Reported measurements

formula & method & cohesive energy [kJ/mol] \\
\hline
SiC & experiment & 1185 \\
Nd (sublimation enthalpy at 25 C, 298 K) & experiment & 323.89 \\
Sc (atomisation enthalpy at 298 K, 298 K) & experiment & 377.8 \\
Se (atomization enthalpy at 298 K, 298 K) & experiment & 223.4 \\
Pr (atomization enthalpy at 298 K, not 0 K, 298 K) & experiment & 356.9 \\
Ba (standard enthalpy of atomization) & experiment & 182 \\
LiBr (standard enthalpy of atomisation at 298 K, 298 K) & experiment & 622.48 \\
FeCl3 (standard enthalpy of atomisation at 298 K, 298 K) & experiment & 1180.8 \\
Po (enthalpy of atomization at 298 K, 298 K) & experiment & 145 \\
Al (atomisation enthalpy) & experiment & 327 \\
Be (atomisation enthalpy at 298 K, from the element's standard state, 298 K) & experiment & 324.3 \\
HgCl2 (enthalpy of atomisation at 298 K, 298 K) & experiment & 529 \\
Nb (atomisation enthalpy at 298 K, 298 K) & experiment & 726 \\
Ni (enthalpy of sublimation at 298 K, 298 K) & experiment & 430 \\
Tc (enthalpy of atomisation at 298 K, 298 K) & experiment & 678 \\
Cs (enthalpy of atomization) & experiment & 78.2 \\
Lu (enthalpy of atomization at 298 K, 298 K) & experiment & 427.6 \\
Sc (enthalpy of atomisation at 298 K, 298 K) & experiment & 379.1 \\
Ce (standard enthalpy of atomisation) & experiment & 423 \\
Os (standard enthalpy of atomization at 298 K, 298 K) & experiment & 787 \\
Zr (enthalpy of atomization at 298 K, from standard state, 298 K) & experiment & 608.8 \\
Zn (enthalpy of atomization at room temperature, 298 K) & experiment & 131 \\
Cu (sublimation enthalpy to gaseous atoms) & experiment & 338 \\
Sc (enthalpy of atomization at 298 K, from standard state, 298 K) & experiment & 377.8 \\
Tl (P63/mmc, hcp) & experiment & 182 \\
Cs (standard enthalpy of atomization) & experiment & 79 \\
SrF2 (atomization energy of the solid, per formula unit) & experiment & 1534 \\
Cr (atomisation enthalpy at 298 K, from standard state, 298 K) & experiment & 398 \\
Ta (Im-3m, bcc (A2), enthalpy of atomisation) & experiment & 781.6 \\
C (standard enthalpy of atomization, from standard-state form, not 0 K) & experiment & 716.67 \\
Ba (enthalpy of sublimation to atoms) & experiment & 178 \\
HgO (298 K) & experiment & 401.32 \\